{"formula": "MgAl2O4 (ceramic, at wavelengths 0.83-2.5 mm)", "source": "measured", "refractive index": 2.89}
{"formula": "Fe (at 492 nm, 45° angle of incidence, magneto-optic measurement, 298 K)", "source": "measured", "refractive index": 2.3}